compound, source, pressure derivative of the bulk modulus
"C6N9H3(HCl) (P63/m, graphitic ILB0, third-order Birch-Murnaghan fit up to 21 GPa)", experimental, 4.8
Fe (α), experimental, 4
"Al62Cu25.5Fe12.5 (icosahedral quasicrystal, Murnaghan EOS fit)", experimental, 2.7
"SiO2 (amorphous, isothermal, 298 K)", experimental, -6.41
NaCl (isothermal), experimental, 5.01
BP (diamond-like), experimental, 3.2
"CaMgSi2O6 (C2/c, diopside, isothermal, 298 K)", experimental, 6.8
MgF2 (TiO2 type), experimental, 4.2
AgBr (adiabatic modulus), experimental, 6.82
"CuCl (F-43m, zincblende, adiabatic)", experimental, 4.21
Sr (isothermal), experimental, 2.47
Ti2SC (Birch-Murnaghan fit), experimental, 4
"Fe3O4 (Fd-3m, powder, spinel, isothermal, third-order Birch-Murnaghan fit, 298 K)", experimental, 4.5
"Ni3V2O8 (orthorhombic kagome staircase, third-order Birch-Murnaghan fit to 23 GPa, 298 K)", experimental, 4.4
"CaSiO3 (Pm-3m, cubic perovskite, zero-pressure value from Birch-Murnaghan fit to high-pressure data)", experimental, 4.3
"CaFeSi2O6 (C2/c, hedenbergite, 298 K)", experimental, 4.3